| compound | activation energy of diffusion [kJ/mol], measured |
|---|---|
| Sn (for Sn) | 107 |
| NaF (for F, 903 to 1213 K) | 298.9 |
| Fe (γ, chemical diffusion, 0-0.7 at.% Ti, for Ti, 1348 to 1498 K) | 251.2 |
| Cu (polycrystal, for Nb, 1080 to 1179 K) | 251.5 |
| Cu (chemical diffusion, 2 wt% Co, for Co, 800 to 1073 K) | 242.8 |
| C (powder, diamond, carbonado, below 1500 C, volume diffusion, for He) | 103 |
| Sn (for Ag, along [001], 400 to 510 K) | 51.5 |
| Fe (carburization, for C, 1100 to 1400 K) | 120 |